Measured properties

- Th2S3 (298 K): formation enthalpy (experimental) -1080 kJ/mol
- AuBr3 (298 K): formation enthalpy (experimental) -53 kJ/mol
- SrSeO4 (298 K): formation enthalpy (experimental) -1140 kJ/mol
- Sb4O6 (cubic, 298 K): formation enthalpy (experimental) -1440 kJ/mol
- Rb2S (cubic, 298 K): formation enthalpy (experimental) -361 kJ/mol
- BN (r-BN (rhombohedral), derived from measured w-BN to r-BN transformation enthalpy, 298 K): formation enthalpy (experimental) -248 kJ/mol
- ZrF4 (298 K): formation enthalpy (experimental) -1910 kJ/mol
- HgO (red, 298 K): formation enthalpy (experimental) -90 kJ/mol
- Ca(OH)2 (P-3m1, portlandite, 298.15 K): formation enthalpy (experimental) -986 kJ/mol
- Mg2Si2O6 (P21/c, clinoenstatite, 298 K): formation enthalpy (experimental) -3090 kJ/mol
- K2S2O5 (298 K): formation enthalpy (experimental) -1530 kJ/mol
- ScBr3 (298 K): formation enthalpy (experimental) -712 kJ/mol
- MgSO3(H2O)6 (trigonal, 298 K): formation enthalpy (experimental) -2820 kJ/mol
- AlP (cubic, 298 K): formation enthalpy (experimental) -164 kJ/mol
- Ag2O (Pn-3m, Cu2O type, 298 K): formation enthalpy (experimental) -31 kJ/mol
- WC (298 K): formation enthalpy (experimental) -41 kJ/mol